Values from experiment

According to lab measurements, Ce3S4 (298 K) has a standard entropy of 61 cal/(mol K).
According to lab measurements, Mn (γ, 298 K) has a standard entropy of 7.75 cal/(mol K).
In the laboratory, As2O3 (Fd-3m, arsenolite, 298 K) shows a standard entropy of 25.9 cal/(mol K).
According to lab measurements, SiO2 (amorphous, silica glass, 298 K) has a standard entropy of 11.33 cal/(mol K).
According to lab measurements, TeO2 (tellurite, orthorhombic, 298 K) has a standard entropy of 16.8 cal/(mol K).
According to lab measurements, ZrC0.96 (298 K) has a standard entropy of 7.93 cal/(mol K).
In the laboratory, LaH2 (298 K) shows a standard entropy of 12.35 cal/(mol K).
In the laboratory, Ag2S (α, 298 K) shows a standard entropy of 34.8 cal/(mol K).
According to lab measurements, TiC (nonstoichiometric compound, 298 K) has a standard entropy of 5.8 cal/(mol K).
According to lab measurements, Ag (298 K) has a standard entropy of 10.21 cal/(mol K).
In the laboratory, Mo (298 K) shows a standard entropy of 6.83 cal/(mol K).
In the laboratory, KH2PO4 (298 K) shows a standard entropy of 32.15 cal/(mol K).